Values from experiment

Task: give the experimental result for Li2SO4(H2O) (monoclinic, class 2, 298 K).
Answer: piezoelectric coefficient d34 -2.1 pC/N

Q: What piezoelectric coefficient d34 has been measured for Li2SO4(H2O) (monoclinic, point group 2)?
A: -2.13 pC/N.